According to lab measurements, ZnIn2Se4 (incongruent) has a melting point of 980 °C.
In the laboratory, NaAl(SO4)2(H2O)12 (Pa-3) shows a melting point of 61 °C.
In the laboratory, Ga2Te3 (β, wurtzite) shows a melting point of 790 °C.
In the laboratory, AlI3 shows a melting point of 188.28 °C.
In the laboratory, SnSe shows a melting point of 857 °C.
In the laboratory, KTiF5 shows a melting point of 480 °C.
According to lab measurements, Rh0.66Co0.34 has a melting point of 1660 °C.
In the laboratory, TiPt3 (Pm-3m, γ, Cu3Au type, congruent) shows a melting point of 1950 °C.
In the laboratory, MnFe2O4 (Fd-3m, inverse spinel) shows a melting point of 1571 °C.
In the laboratory, CuInSe2 (congruent) shows a melting point of 994 °C.
According to lab measurements, GaBr3 has a melting point of 124 °C.
According to lab measurements, BeO has a melting point of 2573 °C.
In the laboratory, NH4Al(SO4)2(H2O)12 (congruent) shows a melting point of 95 °C.
According to lab measurements, Dy has a melting point of 1404 °C.
In the laboratory, O3 (solid) shows a melting point of -192.7 °C.
In the laboratory, Co2Al5 (incongruent) shows a melting point of 1170 °C.
According to lab measurements, Nb2O5 (monoclinic) has a melting point of 1512 °C.
In the laboratory, Ni6Nb7 (incongruent) shows a melting point of 1291 °C.
According to lab measurements, LiYF4 (I41/a, scheelite, incongruent) has a melting point of 810 °C.
In the laboratory, Sn2SBr2 (hexagonal, incongruent) shows a melting point of 235 °C.
According to lab measurements, Ba0.63La0.37F2.37 (fluorite, solid solution, melting maximum) has a melting point of 1482 °C.
In the laboratory, V shows a melting point of 1900 °C.
According to lab measurements, ZnI2(H2O)2 (metastable) has a melting point of 27 °C.
In the laboratory, ThB4 (P4/mbm, tetragonal, D1e type) shows a melting point of 2400 °C.